By experiment, one obtains for (SnS)1.2(TiS2)2 (ceramic, misfit layer compound, lattice part, n-type, spark plasma sintered, 700 K) a thermal conductivity of 0.3 W/(m K).

By experiment, one obtains for Ti (polycrystal, commercially pure, ASTM grade 4, 293 K) a thermal conductivity of 17.4 W/(m K).

By experiment, one obtains for Sn (listed for metal coatings, 298 K) a thermal conductivity of 66.6 W/(m K).

Measurements on CaGdAlO4 (I4/mmm, undoped, along a) yield a thermal conductivity of 6.5 W/(m K).

By experiment, one obtains for Ag (99.90% pure, 173 K) a thermal conductivity of 422 W/(m K).

By experiment, one obtains for Al2O3 (refractory material, 1473.2 K) a thermal conductivity of 5.7 W/(m K).

By experiment, one obtains for Si3N4 (ceramic, post-sintered reaction-bonded, Y2O3 + MgSiN2 additives, no Al impurity, 298 K) a thermal conductivity of 92 W/(m K).

By experiment, one obtains for Pb (smoothed fit to data, 600 K) a thermal conductivity of 31.438 W/(m K).

By experiment, one obtains for SiC (n-type, 1e19 cm-3 impurity, 300 K) a thermal conductivity of 418 W/(m K).

Measurements on Zn (400 K) yield a thermal conductivity of 111 W/(m K).

Measurements on Al2O3 (588 K) yield a thermal conductivity of 15.5 W/(m K).

Measurements on Si3N4 (ceramic, sintered) yield a thermal conductivity of 12 W/(m K).